Laboratory data

Measurements on Fe2SiO4 (Pnma, fayalite, isotropic Hashin-Shtrikman average from measured single-crystal stiffnesses, 298 K) yield a transverse speed of sound of 3.4 km/s. Measurements on Mg2SiO4 (forsterite, displacement along [001], along [100]) yield a transverse speed of sound of 5 km/s. By experiment, one obtains for KAlSi3O8 (orthoclase) a transverse speed of sound of 3.3 km/s. Measurements on Ti (polycrystal, hcp, textured rolled and annealed plate) yield a transverse speed of sound of 3 km/s.